Laboratory data

formula	unit cell (experimental)
Yb2(SO4)3(H2O)8	a = 13.43 Å, b = 6.634 Å, c = 18.14 Å
CoTa2O6 (P42/mnm, trirutile)	a = 4.73 Å, c = 9.16 Å
MnCo0.98Cu0.02Si (polycrystal, TiNiSi type, 298 K)	a = 5.846 Å, b = 3.681 Å, c = 6.848 Å
PtSb (P63/mmc, NiAs type, 298 K)	a = 4.126 Å, c = 5.481 Å
GdSF (P4/nmm, PbFCl type)	a = 3.82 Å
Cs2MnF5(H2O) (298 K)	b = 8.686 Å
NdP5O14 (monoclinic I)	a = 8.79 Å, b = 9.01 Å, c = 13 Å
YB22C2N (trigonal)	a = 5.625 Å